Measured properties

formula, source, electronic permittivity
"HgS (F-43m, β, cubic)", experimental, 11.3